Values from experiment

CaCrSi4O10 (four square planar bonds, for Cr-O) by measurement -> bond length 2 Å
SbI3 (trigonal, three short bonds, for Sb-I) by measurement -> bond length 2.87 Å
KMgF3 (Pm-3m, perovskite, for Mg-F) by measurement -> bond length 1.99 Å
MnSiO3 (pyroxmangite, tetrahedron mean, site Si3, for Si-O) by measurement -> bond length 1.633 Å
Hf (hexagonal, to closest atom out of basal plane, for Hf-Hf) by measurement -> bond length 3.13 Å
Co3O4 (Fd-3m, spinel, tetrahedral Co2+ site, for Co-O) by measurement -> bond length 1.946 Å
KHF2 (I4/mcm, tetragonal, for K-F) by measurement -> bond length 2.769 Å
BN (threefold-coordinated form, for B-N) by measurement -> bond length 1.45 Å